Laboratory data

BaSiO3 (298 K) | measured | heat capacity 90 J/(mol K)
Nb (mean over 0 to 100 °C, 273 to 373 K) | measured | heat capacity 24.2 J/(mol K)
MnO (298 K) | measured | heat capacity 43.8 J/(mol K)
CuZn (298 K) | measured | heat capacity 49.2 J/(mol K)
W (298 K) | measured | heat capacity 24 J/(mol K)
W (mean specific heat) | measured | heat capacity 24.6 J/(mol K)
LaCl3 (298 K) | measured | heat capacity 98.13 J/(mol K)
TlCl (cubic, 276 to 318.5 K) | measured | heat capacity 53 J/(mol K)
Mg2SiO4 (forsterite, presumably 298 K) | measured | heat capacity 118 J/(mol K)
Na (298 K) | measured | heat capacity 28.24 J/(mol K)
Ag (at 273 or 293 K) | measured | heat capacity 25.1 J/(mol K)
Ni (polycrystal, 99.9% pure, annealed, 273 to 373 K) | measured | heat capacity 27 J/(mol K)
Sr2SiO4 (298 K) | measured | heat capacity 134.3 J/(mol K)
Rh (mean over 0-100 °C, 273 to 373 K) | measured | heat capacity 25.5 J/(mol K)
Th | measured | heat capacity 26.7 J/(mol K)
TiS (298.15 K) | measured | heat capacity 48.1 J/(mol K)
Se (α, α here denotes the standard-state solid, 298.15 K) | measured | heat capacity 25.363 J/(mol K)
MoO3 (298 K) | measured | heat capacity 75.08 J/(mol K)
Cr2O3 (R-3c, corundum, 298.15 K) | measured | heat capacity 120.37 J/(mol K)
Ca(OH)2 (298 K) | measured | heat capacity 87.5 J/(mol K)
Mg2SiO4 (Pnma, olivine, 298 K) | measured | heat capacity 119.2 J/(mol K)
MgCO3 (298 K) | measured | heat capacity 76.1 J/(mol K)
Hg2I2 (298 K) | measured | heat capacity 105.8 J/(mol K)
Ga (273 to 289 K) | measured | heat capacity 25.87 J/(mol K)